Measured properties

compound & method & heat capacity [J/(mol K)] \\
\hline
Cu (electrolytic copper conductor wire) & experiment & 25 \\